composition, source, activation energy of diffusion [eV]
"Ni (for H, 623 to 923 K)", lab-measured, 0.412
"Si (doubly negative vacancy component, for P)", lab-measured, 4.37
"Cu (dilute, for Zn, 878 to 1323 K)", lab-measured, 1.97
"Mg (polycrystal, extruded, high purity, for Mg, 741 to 900 K)", lab-measured, 1.3877